Reported measurements

Experiments find that Si (amorphous, film, hydrogenated a-Si:H, glow discharge deposited, for K, 673 K) has a diffusion coefficient of 1e-18 cm²/s.

Experiment gives Si (intrinsic diffusion, for B, 1473 K) a diffusion coefficient of 1.7e-12 cm²/s.

Experiments find that Mg (for Mg, 741 K) has a diffusion coefficient of 4.4e-10 cm²/s.

Experiment gives Si (for Al, 1473 K) a diffusion coefficient of 1.74e-11 cm²/s.

Experiment gives Fe (for C, 1273 K) a diffusion coefficient of 2.7e-07 cm²/s.

Experiments find that Fe (for N, 323 K) has a diffusion coefficient of 2e-15 cm²/s.

Experiment gives H2O (ice, approximate value, for NaCl, 258 K) a diffusion coefficient of 4e-09 cm²/s.

Experiments find that PbSe (film, epitaxial film, atomic hydrogen, for H, 369 K) has a diffusion coefficient of 2.55e-13 cm²/s.

Experiments find that LaY2Ni9 (AB3 type, hydride electrode, for H) has a diffusion coefficient of 1.02e-11 cm²/s.

Experiment gives Ge (for Sb, 1073 K) a diffusion coefficient of 2e-11 cm²/s.

Experiments find that W5Si3 (silicide layer grown from molten Si on W, for Si, 1703 K) has a diffusion coefficient of 1.8e-08 cm²/s.

Experiments find that Ti (Im-3m, β, partial diffusion coefficient, for Fe, 1373 K) has a diffusion coefficient of 7.2e-08 cm²/s.

Experiment gives Fe (from pure Cr, for Cr, 1423 K) a diffusion coefficient of 6.8e-10 cm²/s.

Experiments find that Ni (dilute hydrogen, for H, 358 K) has a diffusion coefficient of 1.16e-08 cm²/s.

Experiment gives Ti (β, extrapolated to zero solute concentration, for Al, 1523 K) a diffusion coefficient of 9.8e-09 cm²/s.

Experiment gives Cu0.775Zn0.225 (intrinsic coefficient in a concentration gradient, from Darken analysis, not tracer, for Zn, 1058 K) a diffusion coefficient of 5.1e-09 cm²/s.

Experiment gives TaSi2 (film, volume diffusion, for As, 973 K) a diffusion coefficient of 3e-17 cm²/s.

Experiments find that Hg2Cl2 (mean value, assuming concentration-independent diffusion, for Br, 625.65 K) has a diffusion coefficient of 4.5e-11 cm²/s.